## Bi0.7Pb0.3Fe0.7Ti0.3O3 (G-type)
Experimental results
magnetic order: antiferromagnetic

## HoCuAl (Fe2P type)
Experimental results
magnetic order: ferromagnetic

## Sr2CuO2Cl2 (undoped, quasi-2D S=1/2 Heisenberg)
Experimental results
magnetic order: antiferromagnetic

## NaCr2O4 (Pnma, polycrystal, CaFe2O4 type)
Experimental results
magnetic order: antiferromagnetic

## Mn2SiO4 (Pnma, olivine (tephroite), collinear, partially canted at lower temperature)
Experimental results
magnetic order: antiferromagnetic

## CeOs4Sb12 (zero magnetic field)
Experimental results
magnetic order: antiferromagnetic

## UCu5Sn (P63/mmc, CeNi5Sn type)
Experimental results
magnetic order: ferrimagnetic

## Ba2CoO4 (Pnma, orthorhombic)
Experimental results
magnetic order: antiferromagnetic

## MnBi (hexagonal)
Experimental results
magnetic order: ferromagnetic

## Pr0.82Gd0.18B4 (ferromagnetic at higher temperature)
Experimental results
magnetic order: antiferromagnetic

## TiFe2 (stoichiometric)
Experimental results
magnetic order: antiferromagnetic

## HoMnO3 (orthorhombic perovskite, E-type)
Experimental results
magnetic order: antiferromagnetic